Measured properties

(Mn0.983Fe0.017)2O3 (Ia-3, cubic bixbyite, mixed Mn/Fe 8(a) site, for Mn-O, 298 K) | experimental | bond length 2.003 Å
LaPt4Ge12 (Im-3, filled skutterudite, shorter edge of Ge4 ring, for Ge-Ge) | experimental | bond length 2.5014 Å
Mg2Sn (cubic, for Mg-Sn) | experimental | bond length 2.92 Å
MnO2 (Pnma, ramsdellite, planar oxygen, two bonds, for Mn-O) | experimental | bond length 1.86 Å
Na2Ru(NO)(OH)(NO2)4 (N of NO group, for Ru-N) | experimental | bond length 1.748 Å
ZnS (F-43m, zincblende, for Zn-S) | experimental | bond length 2.34 Å
LiMoO2AsO4 (As5+, shortest of four, refinement with R 4.41, for As-O) | experimental | bond length 1.665 Å
MgSO4(H2O)4 (water H2O(1), first H, for O-H) | experimental | bond length 0.969 Å
SrTiO3 (Pm-3m, cubic perovskite, for Sr-O) | experimental | bond length 2.761 Å
Cu3VS4 (sulvanite, four equal bonds, for Cu-S) | experimental | bond length 2.3 Å
TaN (Fm-3m, B1, for Ta-N) | experimental | bond length 2.17 Å
Ne (solid, for Ne-Ne, 4 K) | experimental | bond length 3.155 Å
EuErCuTe3 (Cmcm, KZrCuS3 type, Eu-Te1, shortest, for Eu-Te) | experimental | bond length 3.294 Å
KLi6IrO6 (R-3m, stuffed α-Li6UO6 type, shorter of two distances, for K-O) | experimental | bond length 2.95 Å
K2Mg2(SO4)3 (langbeinite, mean of 12 K-O, K(I) site, for K-O) | experimental | bond length 3.06 Å
AlN (tetrahedrally coordinated structure, for Al-N) | experimental | bond length 1.91 Å